## Mg1.1Fe1.8V0.1O4 (Fd-3m, spinel, quenched from 850 C)
Measured results
Curie temperature: 236 °C

## Ca2CrWO6 (ordered perovskite)
Measured results
Curie temperature: -130 °C

## Fe0.651Ni0.349 (fcc)
Measured results
Curie temperature: 250 °C

## Ni0.36Zn0.64Fe2O4 (ceramic)
Measured results
Curie temperature: 150 °C